Measured properties

According to lab measurements, Cr3S4 (monoclinic) has a Néel temperature of 280 K.
In the laboratory, PrSn3 (Pm-3m, L1_2 (Cu3Au type)) shows a Néel temperature of 7.9 K.
In the laboratory, TbSr2Cu2.69Mo0.31O7 (powder, Tb ordering, approximate) shows a Néel temperature of 5.4 K.
According to lab measurements, Eu3O4 has a Néel temperature of 5.3 K.
In the laboratory, TbCoO3 (orthorhombic perovskite) shows a Néel temperature of 3.3 K.
In the laboratory, CeCu2Si2 (approximate, tentative onset at zero field) shows a Néel temperature of 0.8 K.
In the laboratory, Na2CoCrF7 shows a Néel temperature of 5.5 K.
According to lab measurements, BiCrO3 (perovskite) has a Néel temperature of 110 K.
According to lab measurements, NdFeO3 (orthoferrite) has a Néel temperature of 687 K.
In the laboratory, FeOOH (Cmcm, lepidocrocite (γ)) shows a Néel temperature of 70 K.
In the laboratory, V2O3 (approximate, on cooling, first-order metal-insulator and structural transition) shows a Néel temperature of 155 K.
According to lab measurements, Co0.6Mn1.4P (approximate) has a Néel temperature of 175 K.
According to lab measurements, GdAgSn (P63/mmc, polycrystal, CaIn2 type) has a Néel temperature of 34 K.
In the laboratory, BiFeO3 (perovskite) shows a Néel temperature of 670 K.
In the laboratory, KNiF3 shows a Néel temperature of 247 K.
In the laboratory, Tb2O1.8F0.2Bi (polycrystal, nominal 10% F on O site) shows a Néel temperature of 9.9 K.